Reported measurements

composition & method & saturation magnetisation [T] \\
\hline
Sr2Fe30O46 (X-type hexaferrite, 300 K) & experiment & 0.474 \\
Fe4N (film, γ', 170 nm polycrystalline film on Si) & experiment & 1.9069 \\
FePt (P4/mmm, film, L10, 298 K) & experiment & 1.29 \\
Fe (bcc, bulk, 0 K) & experiment & 2.14 \\
CeFe11Ti (tetragonal) & experiment & 1.19 \\
Fe0.737Al0.263 (polycrystal, saturation induction Bs, slowly cooled from 750 C, 298 K) & experiment & 1.185 \\
EuO (low temperature) & experiment & 2.413 \\
Fe0.938Si0.062 (grain-oriented, 3.20% Si by weight) & experiment & 2 \\
Ni36Co14Mn40Sn10 (5 K) & experiment & 1.03 \\
Eu2Er1Ga0.7Fe4.3O12 (Ia-3d, film, garnet, LPE epitaxial film on {110} Gd3Ga5O12) & experiment & 0.0173 \\
BaFe12O19 (0 K) & experiment & 0.666 \\
Y2.7Sm0.3Fe3.8Ga1.2O12 (film) & experiment & 0.0128 \\
Fe0.717Al0.283 (16 wt% Al, annealed at 1000 C in hydrogen) & experiment & 0.8 \\
BaFe12O19 (P63/mmc, film, magnetoplumbite, post-annealed PLD film on MgO/6H-SiC) & experiment & 0.44 \\
MnFe2O4 (Fd-3m, spinel, 293 K) & experiment & 0.503 \\
Co64.2Fe3.8V2B22Si8 (amorphous, saturation induction Bs, 298 K) & experiment & 0.69 \\
GdCo5 (P6/mmm, CaCu5 type) & experiment & 0.363 \\
Fe0.01Zn0.99O (film, 375 nm thick, pulsed laser deposited, maximum reported) & experiment & 0.00251 \\
Mn2Sb (tetragonal Fe2As type, 298 K) & experiment & 0.29 \\
Gd2Fe14B (tetragonal, 4.2 K) & experiment & 0.915 \\
Fe0.923Si0.077 (4 mass% Si) & experiment & 1.95 \\
Yb3Fe5O12 (garnet, 295 K) & experiment & 0.1555 \\
Fe0.879Si0.121 (6.5 wt% Si, 298 K) & experiment & 1.8 \\
MnFe2O4 (jacobsite) & experiment & 0.503 \\
Fe2O3 (P4132, γ (maghemite), 298 K) & experiment & 0.54 \\
Co1.02Fe1.98O4 (Fd-3m, ceramic, spinel, annealed 24 h at 1400 C, water quenched) & experiment & 0.591 \\
Fe0.224Ni0.776 (78.5 wt% Ni, soft magnetic alloy) & experiment & 1.08 \\
Ba2Co2Fe12O22 (443 K) & experiment & 0.182 \\
Mn1.2Ga (P4/mmm, polycrystal, L10, melt-spun and annealed ribbon) & experiment & 0.78 \\
Fe0.757Si0.142Al0.074Ni0.027 (saturation induction) & experiment & 1.6 \\
Ni0.6Mg0.4Fe2O4 (Fd-3m, ceramic, spinel, slowly cooled (annealed), extrapolated to 0 K, 0 K) & experiment & 0.2288 \\
Fe (film, 3.9 nm film on InAs(100)) & experiment & 1.51 \\